Laboratory data

CdSe (P63mc, wurtzite) by measurement -> piezoelectric coefficient e15 -0.15 C/m²